[experimental] Ag2S (powder, β, for Ag, 298 to 343 K): activation energy of diffusion = 0.4 eV
[experimental] KCl (Cl2 atmosphere, for OH, 670 to 788 K): activation energy of diffusion = 2 eV
[experimental] Se (amorphous, for Ge): activation energy of diffusion = 0.39 eV
[experimental] NaCl (saturation value, fully associated complexes, for Cd, 548 to 773 K): activation energy of diffusion = 0.92 eV